Reported measurements

compound & method & saturation moment per atom [μB] \\
\hline
Nd2Fe17C2.5 (R-3m, Th2Zn17 type, C content approximate, 4.2 K) & experiment & 1.63 \\
Co2NbGa (Heusler) & experiment & 0.347 \\